Band gap
- SrBi₂Nb₂O₉: 3.43 eV
- BiFeWO₆: 2.35 eV